Experimental results

EuFeO3 (for Eu, 297.5 K) | lab-measured | quadrupole splitting 6.09 mm/s
SrFe12O19 (P63/mmc, powder, magnetoplumbite, 12k site, for Fe, 298 K) | lab-measured | quadrupole splitting 0.39 mm/s